Values from experiment

| composition | activation energy of diffusion [kcal/mol], experimental |
|---|---|
| Ni (polycrystal, for Nd, 973 to 1373 K) | 59.82 |
| Cu0.82Sn0.18 (polycrystal, γ, for Sn, 873 to 998 K) | 29.2 |
| Fe (Im-3m, α, for B) | 15 |
| Ni (chemical diffusion, for H, 297 to 1393 K) | 9.61 |
| Fe0.747Ni0.25Mo0.003 (for Fe, 1273 to 1473 K) | 68 |
| UO2 (polycrystal, for Th, 1473 to 1773 K) | 98 |
| Na2Si4O9 (amorphous, glass, self-diffusion, for Na, 543 to 713 K) | 19 |
| Pt (chemical diffusion, 0-13.9 at% Cu, for Cu, 1313 to 1673 K) | 55.7 |
| V (for O) | 28 |
| Pr (Im-3m, bcc, for Pr, 1098 to 1198 K) | 29.4 |
| Cu2O (polycrystal, for Zn, 1173 to 1323 K) | 30.9 |
| Sn (for In, in the basal plane, 454 to 494 K) | 25.8 |